(Nb0.75V0.25)3Au (Pm-3n, Cr3Si type) | experimental | superconducting temperature 3 K
Cr0.42Re0.58 (P42/mnm, CrFe type (tP30)) | experimental | superconducting temperature 2.5 K
La1.85Ba0.15CuO4 (midpoint, approximate) | experimental | superconducting temperature 30 K
V3Si0.2Ge0.8 | experimental | superconducting temperature 6.1 K
Rh3Si5Y2 (oI40) | experimental | superconducting temperature 2.7 K
IrLaSi2 (oC16 (CeNiSi2)) | experimental | superconducting temperature 2.03 K
HgMg3 (Na3As type, hP8) | experimental | superconducting temperature 0.17 K
NbNi2Ga (Fm-3m, Heusler) | experimental | superconducting temperature 1.54 K
Mo3Al2C (β-Mn type) | experimental | superconducting temperature 10 K
Eu2Ba4Cu7O15 (Cmmm, 247, maximum Tc; O15-delta) | experimental | superconducting temperature 45 K
La1.85Sr0.15CuO4 (tetragonal) | experimental | superconducting temperature 37.5 K
Rh3.4Ru0.6B4 (tI72 (LuRu4B4 type)) | experimental | superconducting temperature 8.38 K
Ba0.8Ca0.2Pt4Ge12 (filled skutterudite) | experimental | superconducting temperature 5.2 K
NbN (Fm-3m, NaCl type, bulk) | experimental | superconducting temperature 16.5 K
Lu2O2Bi (I4/mmm, polycrystal, ThCr2Si2 type, excess oxygen incorporated using CaO, impure sample) | experimental | superconducting temperature 2.16 K
U0.983La0.017Be13 | experimental | superconducting temperature 0.53 K